SrSi2 (I41/amd, α-ThSi2 type, high-pressure high-temperature synthesised form, for Si-Si) | lab-measured | bond length 2.38 Å
La0.95Ba0.05MnO3 (Pnma, orthorhombic perovskite, Pnma, Mn-O(I) bond of distorted octahedron, for Mn-O, 4.2 K) | lab-measured | bond length 1.96 Å
TaO2 (rutile type, the other two bonds of the octahedron, for Ta-O) | lab-measured | bond length 1.998 Å
La (α, hexagonal, for La-La, 298 K) | lab-measured | bond length 3.739 Å
La2CuO4 (Cmce, distorted K2NiF4 type, for Cu-O) | lab-measured | bond length 1.91 Å
Be3Al2Si6O18 (beryl, mean over SiO4 tetrahedron, for Si-O) | lab-measured | bond length 1.608 Å
AgNO2 (Imm2, orthorhombic, for Ag-N) | lab-measured | bond length 2.304 Å
KBr (for K-Br, 298 K) | lab-measured | bond length 3.293 Å